## CdI2 (298.15 K)
Experimental results
heat capacity: 80 J/(mol K)

## La (α, dhcp, 300 K)
Experimental results
heat capacity: 27 J/(mol K)

## SiC (ceramic, sintered substrate)
Experimental results
heat capacity: 32 J/(mol K)

## NaBr (275.63 K)
Experimental results
heat capacity: 51 J/(mol K)

## Ni3C (298.15 K)
Experimental results
heat capacity: 107 J/(mol K)

## MgCl2(H2O)6
Experimental results
heat capacity: 351 J/(mol K)

## Mn3C (α, 298 K)
Experimental results
heat capacity: 93 J/(mol K)

## Ti (273 K)
Experimental results
heat capacity: 24 J/(mol K)

## Bi (near room temperature)
Experimental results
heat capacity: 26 J/(mol K)

## MgO (mean over 32-212 F, 273 to 373 K)
Experimental results
heat capacity: 37 J/(mol K)

## Dy (hcp)
Experimental results
heat capacity: 28 J/(mol K)

## Al
Experimental results
heat capacity: 25 J/(mol K)